compound & method & hyperfine field [T] \\
\hline
Fe2O3 (R-3c, polycrystal, hematite, at dilute 181Ta impurity on Fe site, for Ta, 369 K) & experiment & 10.3 \\